Reported measurements

## CuBi3Se5 (298 K)
Measured results
standard entropy: 421.9 J/(mol K)

## As (rhomb, 298 K)
Measured results
standard entropy: 35.69 J/(mol K)

## Ge (Fd-3m, diamond structure, 298.15 K)
Measured results
standard entropy: 31.09 J/(mol K)

## Tl2O (hexagonal, 298 K)
Measured results
standard entropy: 134.3 J/(mol K)

## PbSO4 (anglesite, 298.15 K)
Measured results
standard entropy: 148.57 J/(mol K)

## CoCl2(H2O)6 (monoclinic)
Measured results
standard entropy: 349 J/(mol K)

## Ag2S (α, 298 K)
Measured results
standard entropy: 143.6 J/(mol K)

## Mg2Cu (orthorhombic, 298 K)
Measured results
standard entropy: 92.3 J/(mol K)

## AuCl3 (298 K)
Measured results
standard entropy: 148 J/(mol K)

## Sc(OH)3 (298 K)
Measured results
standard entropy: 100 J/(mol K)

## La6WO12
Measured results
standard entropy: 472 J/(mol K)

## Zn(OH)2 (epsilon)
Measured results
standard entropy: 81.59 J/(mol K)

## Zn(OH)2 (β, 298 K)
Measured results
standard entropy: 81.2 J/(mol K)

## PbO
Measured results
standard entropy: 68.5 J/(mol K)

## HgO (298 K)
Measured results
standard entropy: 73.22 J/(mol K)

## MnSe (cubic, 298 K)
Measured results
standard entropy: 91 J/(mol K)